Experimental results

Experiment gives Te (intrinsic, 298 K) an electron mobility of 1700 cm²/(V s).
Experiments find that Ar (solid, zero field, near triple point) has an electron mobility of 1000 cm²/(V s).
Experiment gives CdTe (n-type, high-resistivity (1e7-1e8 ohm cm)) an electron mobility of 600 cm²/(V s).
Experiments find that GaN (film, 1.3e+14 carriers per cm³, n-type, MBE-grown epilayer, high dislocation density, Hall) has an electron mobility of 41 cm²/(V s).
Experiments find that Ga0.47In0.53As (high-purity, undoped) has an electron mobility of 8900 cm²/(V s).
Experiment gives C (Fd-3m, diamond, highest value, n-type deuterated boron-doped diamond, 300 K) an electron mobility of 430 cm²/(V s).
Experiments find that GaAs (2e+16 carriers per cm³, n-type, bulk, 300 K) has an electron mobility of 4500 cm²/(V s).
Experiment gives Pb0.88Sn0.12Te (2.7e+17 carriers per cm³, n-type, Hall, 4.2 K) an electron mobility of 520000 cm²/(V s).
Experiment gives SiC (F-43m, 3C, approximate) an electron mobility of 900 cm²/(V s).
Experiment gives Si (typical value, depends on purity, 298 K) an electron mobility of 1600 cm²/(V s).
Experiment gives PbS (Fm-3m, rock salt, intrinsic, 300 K) an electron mobility of 610 cm²/(V s).
Experiment gives GaAs (77 K) an electron mobility of 244000 cm²/(V s).